Values from experiment

As measured, Y3Al5O12 (Ia-3d, garnet, undoped) is found to have a thermal conductivity of 11.7 W/(m K).
As measured, Ta (100 K) is found to have a thermal conductivity of 59 W/(m K).
As measured, C (Fd-3m, diamond, best type IIa natural diamond, 100 K) is found to have a thermal conductivity of 12500 W/(m K).
As measured, Cd84Yb16 (quasicrystal, 298 K) is found to have a thermal conductivity of 9.4 W/(m K).
SiO2 (amorphous, 377 K) was studied experimentally, and its thermal conductivity equals 1.17 W/(m K).
As measured, MgTiO3 (ceramic, commercial dielectric ceramic grade) is found to have a thermal conductivity of 7.53 W/(m K).
Zr1.04N (ceramic, 89% dense, 500 K) was studied experimentally, and its thermal conductivity equals 12 W/(m K).
Bi0.54Sb1.46Te3 (lattice part, p-type, undoped, 298 K) was studied experimentally, and its thermal conductivity equals 1.07 W/(m K).
Ag0.85Cd0.15 (293 K) was studied experimentally, and its thermal conductivity equals 109 W/(m K).
U (273 K) was studied experimentally, and its thermal conductivity equals 24 W/(m K).
As measured, Hg (solid, in the basal plane, 150 K) is found to have a thermal conductivity of 27 W/(m K).
Bi2Te2.7Se0.3 (polycrystal, lattice part, n-type, as-pressed fine-grained, perpendicular to press direction) was studied experimentally, and its thermal conductivity equals 0.7 W/(m K).